| formula | linear thermal expansion coefficient [10⁻⁶/K], experimental |
|---|---|
| Na3Zr2Si2PO12 (NaSICON, along a, 298 to 1273 K) | 5.7 |
| AgI (hexagonal, in the basal plane) | 0.65 |
| ZrSiO4 (I41/amd, zircon, along c) | 6.9 |
| BaYCo2O6 (double perovskite, oxygen-deficient (O6-delta), wide-range average, may include chemical expansion, 303 to 1123 K) | 18 |
| Ba8Ag6Ge40 (powder, clathrate type I, 100 to 400 K) | 14 |
| In (along a, 400 K) | 77 |
| Si3N4 (ceramic, commercial dense grade N600) | 3.3 |
| Ba0.5Sr0.5PrCo0.5Fe1.5O6 (double perovskite, oxygen-deficient (O6-delta), wide-range average, may include chemical expansion, 298 to 1173 K) | 19 |